| composition | linear thermal expansion coefficient [10⁻⁶/K], lab-measured |
|---|---|
| Mo (99.9% purity) | 5.2 |
| Si3N4 (ceramic, sintered) | 2.8 |
| Ba0.4Sr0.6Co0.8Fe0.2O3 (oxygen-deficient (O3-delta), may include chemical expansion, 323 to 1273 K) | 20.2 |
| Si3N4 (β, in the basal plane, 273 to 1273 K) | 3.23 |